{"formula": "GdPd2Ge2 (I4/mmm, CeAl2Ga2 type)", "source": "experimental", "unit cell": "a = 4.255 Å, c = 10.035 Å"}
{"formula": "NaZr2(PO4)3 (hexagonal axes)", "source": "experimental", "unit cell": "a = 8.78 Å, c = 22.71 Å"}